Reported measurements

Ba8Au5.59Si40.41 (type-I clathrate, calorimetric) | measured | Debye temperature 371 K
Mn (moderate-temperature value) | measured | Debye temperature 400 K
Al (Fm-3m, fcc) | measured | Debye temperature 428 K
Ge (calorimetric, 1 to 4 K) | measured | Debye temperature 366 K